Experimental results

Task: give the experimental result for Ru (hcp, for Ru-Ru).
Answer: bond length 2.65 Å

Q: What bond length has been measured for HgSb4S8 (C2/c, livingstonite, for S-S)?
A: 2.06 Å.

Q: What bond length has been measured for CuSO4(H2O)5 (water H2O(9), second H, for O-H)?
A: 0.96 Å.

Task: give the experimental result for Co85.5P14.5 (amorphous, first RDF peak, dominated by Co-Co pairs, for Co-Co).
Answer: bond length 2.58 Å

Task: give the experimental result for KMgCl3 (mean M-X distance, for Mg-Cl).
Answer: bond length 2.499 Å

Q: What bond length has been measured for YBa2Cu3O6.45 (Pmmm, orthorhombic, Cu(2)-O(2) in-plane bond, for Cu-O)?
A: 1.93 Å.

Task: give the experimental result for BiVO4 (I41/amd, dreyerite, zircon type, for V-O).
Answer: bond length 1.69 Å

Task: give the experimental result for Pr0.64Ca0.36MnO3 (Pnma, polycrystal, orthorhombic, shortest of three Mn-O distances, for Mn-O).
Answer: bond length 1.935 Å

Task: give the experimental result for Mo6Se8 (R-3, rhombohedral, shortest intracluster distance, within Mo3 triangle, for Mo-Mo).
Answer: bond length 2.691 Å

Task: give the experimental result for Fe0.5Ni0.5As2 (Pnnm, marcasite/loellingite type, two of the six cation-anion bonds, for (Fe,Ni)-As, 298 K).
Answer: bond length 2.379 Å

Q: What bond length has been measured for Si3N4 (P63, β, average Si-N, for Si-N)?
A: 1.73 Å.

Task: give the experimental result for Hg3Cl2O2 (for Hg-Cl).
Answer: bond length 2.84 Å

Q: What bond length has been measured for Fe2O3 (α, mean metal-oxygen distance in coordination shell, for Fe-O)?
A: 2.03 Å.

Task: give the experimental result for Ta6Cl14(H2O)7 (long distance in elongated Ta6 octahedron, for Ta-Ta).
Answer: bond length 3.15 Å

Q: What bond length has been measured for AgN(CN)2 (Pnma, orthorhombic, longer of two Ag-N bonds, for Ag-N)?
A: 2.14 Å.

Q: What bond length has been measured for Al2BeO4 (Pnma, olivine, mean, octahedral site A(1), for Al-O)?
A: 1.89 Å.